Values from experiment

Tl2SnTe3 (420 K) | lab-measured | thermal conductivity 0.24 W/(m K)
TiN (CVD coating material) | lab-measured | thermal conductivity 33 W/(m K)
MoSi2 (423 K) | lab-measured | thermal conductivity 54 W/(m K)
Ru (polycrystal, 1000 K) | lab-measured | thermal conductivity 98 W/(m K)
Mo (273 to 373 K) | lab-measured | thermal conductivity 128 W/(m K)
Al2O3 (whisker, along its length) | lab-measured | thermal conductivity 24 W/(m K)
Sn (298 K) | lab-measured | thermal conductivity 64.9 W/(m K)
C (graphite, pyrolytic graphite, in the basal plane, 573.2 K) | lab-measured | thermal conductivity 936 W/(m K)
Al2O3 (bulk material, polymorph uncertain) | lab-measured | thermal conductivity 36 W/(m K)
Ag (approximate value, 294 K) | lab-measured | thermal conductivity 419 W/(m K)
Al2O3 (sample density 3.8 g/cm3, 293 K) | lab-measured | thermal conductivity 29 W/(m K)
Si0.7Ge0.3 (n-type, doped thermoelectric alloy, 1300 K) | lab-measured | thermal conductivity 4.53 W/(m K)
CrB2 (2300 K) | lab-measured | thermal conductivity 55.02 W/(m K)
Fe (99.9+% purity, 293 K) | lab-measured | thermal conductivity 75.3 W/(m K)
ZrO2 (film, effective value, 40 um film on fused SiO2, includes interface resistance, Biot number at least 1 assumed, 298 K) | lab-measured | thermal conductivity 0.21 W/(m K)
Bi0.88Sb0.12 (polycrystal, fine-grained, arc-plasma powder, particle size 1-5 um, 298 K) | lab-measured | thermal conductivity 1.2 W/(m K)